Measured properties

## Ag0.96Al0.04 (intrinsic fault, 298 K)
Lab-measured results
stacking-fault energy: 0.016 J/m²

## Cu0.933Ge0.067 (intrinsic fault, 298 K)
Lab-measured results
stacking-fault energy: 0.013 J/m²

## NaAl11O17 (beta alumina, undoped, second of two analysis methods)
Lab-measured results
stacking-fault energy: 0.0006 J/m²

## Cu0.893Si0.107
Lab-measured results
stacking-fault energy: 0.005 J/m²

## Si (Fd-3m, diamond cubic, extrinsic fault)
Lab-measured results
stacking-fault energy: 0.06 J/m²

## Cu0.77Zn0.23 (fcc)
Lab-measured results
stacking-fault energy: 0.015 J/m²

## MoSi2 (I4/mmm, (110) face, C11b)
Lab-measured results
stacking-fault energy: 0.36 J/m²

## Cu (intrinsic)
Lab-measured results
stacking-fault energy: 0.045 J/m²

## Cd (intrinsic)
Lab-measured results
stacking-fault energy: 0.17 J/m²

## Si (diamond)
Lab-measured results
stacking-fault energy: 0.05 J/m²

## Ag (fcc)
Lab-measured results
stacking-fault energy: 0.016 J/m²